In the laboratory, SiO2 (amorphous, fused quartz, cube corner tip, 1000 uN load) shows a nanoindentation hardness of 10.2 GPa.
In the laboratory, Hf0.44Zr0.44Ti0.12CoSb0.8Sn0.2 (polycrystal, half-Heusler, ball-milled and hot-pressed) shows a nanoindentation hardness of 12 GPa.
In the laboratory, Nb (film, bcc, approximate, shallow depth, PVD and ion-beam-assisted films, 20-40 nm grains, on Si, 298 K) shows a nanoindentation hardness of 6 GPa.
In the laboratory, ZnO (P63mc, wurtzite, approximate value, bulk c-axis oriented) shows a nanoindentation hardness of 5 GPa.